Reported measurements

SrFe12O19 (2a site, for Fe, 300 K) by measurement -> quadrupole splitting 0.28 mm/s
K2Fe(CN)5NO (for Fe, 298 K) by measurement -> quadrupole splitting 1.76 mm/s
FeOOH (γ, bulk value, for Fe) by measurement -> quadrupole splitting 0.55 mm/s
Y(SrBa)Cu2.49Fe0.01(BO3)0.50O5.50 (P4/mmm, polycrystal, species D, tetrahedral Cu(1) site, for Fe, 298 K) by measurement -> quadrupole splitting 1.7 mm/s
Al6Fe (orthorhombic, for Fe) by measurement -> quadrupole splitting 0.26 mm/s
Gd13.5Fe44.5B42 (for Fe, 4.2 K) by measurement -> quadrupole splitting 0.54 mm/s
FeZn10 (P63mc, delta, site B, nominal composition, for Fe, 300 K) by measurement -> quadrupole splitting 0.216 mm/s
TbMn6Sn5.4Ga0.6 (Sn-2d site, moments along c, for Sn, 167 K) by measurement -> quadrupole splitting 1.56 mm/s
Fe2(SO4)3(H2O)9 (coquimbite, site with 68% of Fe, for Fe) by measurement -> quadrupole splitting 0.26 mm/s
SbBr3 (powder, given as e2qQ, for Sb, 78 K) by measurement -> quadrupole splitting 9.4 mm/s
Fe3Al2(SiO4)3 (Ia-3d, almandine, for Fe) by measurement -> quadrupole splitting 3.65 mm/s
Dy2Fe23B3 (48e2 site, magnetically split, sample listed as amorphous, for Fe, 298 K) by measurement -> quadrupole splitting 0.044 mm/s
CaTi0.90Fe0.10O2.95 (tetrahedral site, for Fe, 295 K) by measurement -> quadrupole splitting 1.43 mm/s
FeIn2S4 (inverse spinel, for Fe, 298 K) by measurement -> quadrupole splitting 3.23 mm/s
CaLaBaCu2.88Fe0.12O7 (P4/mmm, doublet A, Fe at Cu(1) chain site, fourfold oxygen coordination, for Fe, 298 K) by measurement -> quadrupole splitting 1.72 mm/s
(Ca0.98Na0.03)(Mg0.68Al0.16Fe0.10Ti0.04)(Si1.77Al0.23)O6 (C2/c, powder, diopside, Fe2+, average of distribution, for Fe, 295 K) by measurement -> quadrupole splitting 2 mm/s
Gd3Ni7B2 (4(f) site, for Gd) by measurement -> quadrupole splitting 1.08 mm/s
Rb2FeF4 (for Fe, 4.2 K) by measurement -> quadrupole splitting 2.77 mm/s
CaFeSi2O6 (pyroxene, Fe2+ at M1, 3Ca neighbours, synthetic, for Fe, 298 K) by measurement -> quadrupole splitting 2.222 mm/s
SnF4(BrF5)2 (for Sn) by measurement -> quadrupole splitting 1.15 mm/s
TbCo2Fe2B (2c site, for Fe, 85 K) by measurement -> quadrupole splitting 1.024 mm/s
MnTiO3 (I, dilute Fe probe, for Fe, 4.2 K) by measurement -> quadrupole splitting 1.6 mm/s
Ti0.93Fe0.07O2 (P42/mnm, powder, rutile, Fe3+ doublet, mechanically alloyed TiO2 + Fe2O3, for Fe, 298 K) by measurement -> quadrupole splitting 0.69 mm/s
Fe(ClO4)2(H2O)6 (for Fe, 298 K) by measurement -> quadrupole splitting 1.34 mm/s